Experiments find that HgS (P3221, α, trigonal) has a unit cell of a = 4.14 Å, c = 9.49 Å.
Experiments find that AlAsO4 has a unit cell of a = 5.06 Å.
Experiments find that NaSbO3 (R-3, brizziite) has a unit cell of a = 5.301 Å, c = 15.932 Å.
Experiments find that ZnRb2(PO3)4 (P21/n setting) has a unit cell of a = 11.22 Å, b = 12.81 Å, c = 7.75 Å.